formula	thermal conductivity (measured) [W/(m K)]
LiYb0.25Y0.75F4 (along a, 120 K)	5.59
Zn (film, plating)	111.1